Measured properties

Measurements on Te (α, 300 K) yield an electron mobility of 1200 cm²/(V s).

By experiment, one obtains for Si (Fd-3m, diamond, purest material, drift, 300 K) an electron mobility of 1450 cm²/(V s).

By experiment, one obtains for GaAs (low-field, approximate) an electron mobility of 8500 cm²/(V s).

By experiment, one obtains for CdSnAs2 (I-42d, polycrystal, 2.7e+18 carriers per cm³, chalcopyrite, Hall, 300 K) an electron mobility of 5600 cm²/(V s).

Measurements on CdO (film, 3.5e+20 carriers per cm³, n-type, spray pyrolysis, 30 mL solution, Hall, 298 K) yield an electron mobility of 21.11 cm²/(V s).

By experiment, one obtains for In2O3 (film, 5e+20 carriers per cm³, doped with 2 at.% Sn, spray-hydrolysed, approximate average) an electron mobility of 45 cm²/(V s).

Measurements on Al0.1Ga0.9N (film, 6e+17 carriers per cm³, Si-doped n-type, derived from resistivity and carrier concentration) yield an electron mobility of 40 cm²/(V s).

Measurements on CdSe (film, 2e+18 carriers per cm³, as-deposited, n-type, Hall) yield an electron mobility of 6.2 cm²/(V s).